Experimental results

CrB (δ, orthorhombic) | lab-measured | unit cell a = 2.967 Å, b = 7.867 Å, c = 2.932 Å
Na3P (Na3As type) | lab-measured | unit cell a = 4.99 Å, c = 8.815 Å